Experimental results

Task: give the experimental result for BeO (at 2 MHz, 293 K).
Answer: static permittivity 7.35

Task: give the experimental result for ZnSe (clamped and unclamped, component 11, at 10 kHz, 298 K).
Answer: static permittivity 9.12

Task: give the experimental result for BN (ceramic, CVD, along c, 298 K).
Answer: static permittivity 3.4

Task: give the experimental result for BeO (ceramic, 99% pure, at 10 GHz, 298 K).
Answer: static permittivity 6.1

Task: give the experimental result for Pb5Ge3O11 (ceramic).
Answer: static permittivity 25

Task: give the experimental result for Bi0.49La0.01Na0.5TiO3 (ceramic, rhombohedral, at 100 kHz, 298 K).
Answer: static permittivity 730

Q: What static permittivity has been measured for Ba(IO3)2(H2O) (powder, at 63 MHz, powder value converted to compact solid, 291 K)?
A: 12.9.

Task: give the experimental result for SiC (4H, along c, 298 K).
Answer: static permittivity 10.32

Q: What static permittivity has been measured for K3Li2Nb5O15 (tungsten bronze, Nb-rich crystal, 53.5 mol% Nb2O5, along c, 298 K)?
A: 86.

Q: What static permittivity has been measured for AlN (ceramic, at 2 GHz, commercial substrate grade AN242)?
A: 8.6.

Task: give the experimental result for GaP (F-43m, zincblende, 300 K).
Answer: static permittivity 11.1

Task: give the experimental result for Fe2O3 (R-3c, hematite, at 1 MHz).
Answer: static permittivity 25

Q: What static permittivity has been measured for BaTi0.9Zr0.1O3 (ceramic, rhombohedral, 298 K)?
A: 1500.

Task: give the experimental result for (Bi1.5Zn0.5)(Zn0.5Nb1.5)O7 (Fd-3m, film, cubic pyrochlore, sol-gel film fired at 650 °C).
Answer: static permittivity 110

Q: What static permittivity has been measured for SiO2 (quartz, one of three listed values)?
A: 4.6.

Task: give the experimental result for NaCl (at 10 GHz, 293 to 298 K).
Answer: static permittivity 5.9

Q: What static permittivity has been measured for SiO2 (amorphous, fused quartz, at 1 kHz, 298 K)?
A: 4.1.

Q: What static permittivity has been measured for PbZr0.56Ti0.44O3 (film, ion-beam deposited film, 800 nm thick)?
A: 1150.

Q: What static permittivity has been measured for SiO2 (amorphous, film, approximate, gate dielectric)?
A: 3.9.

Q: What static permittivity has been measured for HfO2 (amorphous, film, ALD film on Si, Mo electrode)?
A: 17.7.

Q: What static permittivity has been measured for AsI3 (R-3, D0_5, trigonal, at 375 MHz)?
A: 5.4.

Q: What static permittivity has been measured for Zn1.7Ti0.233Zr0.467Fe0.6O4 (β)?
A: 34.

Q: What static permittivity has been measured for CaF2 (Fm-3m, fluorite, 298 K)?
A: 6.9.

Q: What static permittivity has been measured for Bi0.74Pb0.26Fe0.7Zn0.02Ti0.28O3 (ceramic, perovskite, fine-grained, poled, along poling direction)?
A: 183.